[experimental] PbZr0.5Ti0.5O3 (film, on platinum, annealed at 700 C): spontaneous polarisation = 35.7 μC/cm²
[experimental] Bi4Ti3O12 (Pc, ferroelectric monoclinic B1a1): spontaneous polarisation = 50 μC/cm²
[experimental] KH2PO4 (Fdd2, orthorhombic, 100 K): spontaneous polarisation = 5 μC/cm²
[experimental] LiTaO3 (sample with Curie point 618 C, 723 K): spontaneous polarisation = 37.7 μC/cm²
[experimental] Zn0.91Li0.09O: spontaneous polarisation = 0.9 μC/cm²
[experimental] Gd2(MoO4)3: spontaneous polarisation = 0.17 μC/cm²
[experimental] Gd2(MoO4)3 (416 K): spontaneous polarisation = 0.1 μC/cm²
[experimental] Ca2B6O11(H2O)5 (colemanite, along b, 203 K): spontaneous polarisation = 0.65 μC/cm²
[experimental] SrBi2Ta2O9 (ceramic, 298 K): spontaneous polarisation = 5.8 μC/cm²
[experimental] Bi4Ti3O12 (bismuth layer structure (m=3), along a): spontaneous polarisation = 46 μC/cm²
[experimental] Sr0.998Ca0.002TiO3 (rms value derived from birefringence, extrapolated to 0 K, along [110]): spontaneous polarisation = 0.98 μC/cm²
[experimental] RbH2AsO4: spontaneous polarisation = 5 μC/cm²